Laboratory data

In the laboratory, Al (for Fe, 793 to 933 K) shows an activation energy of diffusion of 61.64 kcal/mol. According to lab measurements, Fe (Im-3m, δ, for Fe, 1678 to 1788 K) has an activation energy of diffusion of 60.8 kcal/mol.